Reported measurements

[experimental] RbI (intermediate-temperature region, for Kr, 454 to 610 K): diffusion prefactor D0 = 1300000 cm²/s
[experimental] Ti (Im-3m, beta, for H, 873 to 1273 K): diffusion prefactor D0 = 0.00195 cm²/s
[experimental] NaCl (converted from measured mobility by Einstein relation, for Cu): diffusion prefactor D0 = 0.5 cm²/s
[experimental] Fe0.9Si0.1 (polycrystal, α, paramagnetic range, for Fe, 1005 to 1178 K): diffusion prefactor D0 = 0.25 cm²/s
[experimental] Fe (Im-3m, polycrystal, α, paramagnetic, for Cr, 1043 to 1150 K): diffusion prefactor D0 = 90 cm²/s
[experimental] Au0.95Pt0.05 (intrinsic diffusion in a concentration gradient, for Pt, 1198 to 1328 K): diffusion prefactor D0 = 0.09 cm²/s
[experimental] Ta (α, for D, 203 to 393 K): diffusion prefactor D0 = 0.00033 cm²/s
[experimental] TlCl (for Cl, 543 to 693 K): diffusion prefactor D0 = 0.033 cm²/s
[experimental] Cu (for Pd): diffusion prefactor D0 = 1.74 cm²/s
[experimental] Ti (α, for H, 883 to 1173 K): diffusion prefactor D0 = 0.03 cm²/s
[experimental] Si (interstitial-limited, interstitial-substitutional mechanism, for Ni, 1073 to 1573 K): diffusion prefactor D0 = 0.002 cm²/s
[experimental] Sn (I41/amd, white tin, for Zn): diffusion prefactor D0 = 0.0059 cm²/s
[experimental] SiO2 (amorphous, film, ion implanted, O2, for As): diffusion prefactor D0 = 0.037 cm²/s
[experimental] SiO2 (amorphous, for Au): diffusion prefactor D0 = 8500 cm²/s
[experimental] GaP (component II, for Au, 1373 to 1523 K): diffusion prefactor D0 = 20 cm²/s
[experimental] Fe0.8Ni0.2 (γ, chemical interdiffusion, for Ni, 1273 to 1563 K): diffusion prefactor D0 = 8.9 cm²/s
[experimental] Fe0.9533Mn0.0467 (polycrystal, fcc, for Ni): diffusion prefactor D0 = 0.144 cm²/s
[experimental] Pt (for Pt, 1233 to 1433 K): diffusion prefactor D0 = 0.57 cm²/s
[experimental] Ti (for O): diffusion prefactor D0 = 50 cm²/s
[experimental] Pu0.966Ga0.034 (polycrystal, ε, 1.0 wt% Ga, for Pu, 847 to 917 K): diffusion prefactor D0 = 0.000698 cm²/s
[experimental] Fe0.9912Mo0.0088 (polycrystal, paramagnetic, for Fe, 953 to 1173 K): diffusion prefactor D0 = 23.6 cm²/s
[experimental] Cr0.125Fe0.875 (polycrystal, for Cr, 1123 to 1693 K): diffusion prefactor D0 = 1.29 cm²/s
[experimental] Ti (β, chemical diffusion, for N, 1173 to 1843 K): diffusion prefactor D0 = 0.035 cm²/s
[experimental] Nb (tritium, dilute, for T): diffusion prefactor D0 = 0.00045 cm²/s
[experimental] CuAl2 (film, θ, from interdiffusion in Cu-Al thin-film double layers, for Cu, 433 to 523 K): diffusion prefactor D0 = 9.5 cm²/s
[experimental] SiC (for Al): diffusion prefactor D0 = 0.2 cm²/s
[experimental] GaAs (for Ag, 700 to 1250 K): diffusion prefactor D0 = 25 cm²/s
[experimental] Fe (γ, 0.46 at% C, for C, 1198 to 1373 K): diffusion prefactor D0 = 0.668 cm²/s
[experimental] Cd (for Pb, along c, 514 to 571 K): diffusion prefactor D0 = 0.06 cm²/s
[experimental] Cu9Al4 (film, γ2, from interdiffusion in Cu-Al thin-film double layers, for Al, 433 to 523 K): diffusion prefactor D0 = 0.0017 cm²/s
[experimental] Pr (for Zn, 1100 to 1200 K): diffusion prefactor D0 = 0.63 cm²/s
[experimental] Si (intrinsic diffusion, low doping, for Sb): diffusion prefactor D0 = 0.214 cm²/s